Reported measurements

compound & method & refractive index \\
\hline
VSi2 (P6222, at 1549.8 nm, C40, along c) & experiment & 4.518 \\
WSe2 (2H, at the A1 exciton peak, in the basal plane, 298 K) & experiment & 5 \\
La3BO6 (at 589 nm, least principal value) & experiment & 1.907 \\
C (Fd-3m, at 12000 nm, diamond) & experiment & 2.38 \\
Al2O3 (film, laser CVD at 350 C) & experiment & 1.63 \\
BaBr2(H2O)2 (C2/c, at 589 nm, monoclinic, middle principal value) & experiment & 1.7266 \\
Al2SiO5 (at 589 nm, sillimanite, synthetic, least principal value) & experiment & 1.657 \\
Ca3Al2(SiO4)3 (at 589 nm, grossular garnet, natural hessonite variety, typical value) & experiment & 1.743 \\
NbSi2 (P6222, at 1549.8 nm, C40, in the basal plane) & experiment & 3.829 \\
CaMgFe(PO4)2(OH)(H2O)4 (at 589 nm, segelerite) & experiment & 1.635 \\
TeO2 (at 671 nm, tellurite, middle principal value) & experiment & 2.18 \\
SiC (6H, in the basal plane) & experiment & 2.647 \\
LiAlSi2O6(H2O) (at 589 nm, bikitaite, natural mineral, greatest principal value) & experiment & 1.522 \\
Gd2(MoO4)3 (at 532.1 nm, middle principal value) & experiment & 1.8549 \\
SiC (at 589 nm, hexagonal, in the basal plane, 300 K) & experiment & 2.648 \\
Fe(UO2)2(PO4)2(H2O)8 (P21/m, at 589 nm, bassetite, synthetic, middle principal value) & experiment & 1.574 \\